Some typical values of the band gap are 0.49 eV for PbTb2Te4 and 0 eV for Pb2Ru2O6.5.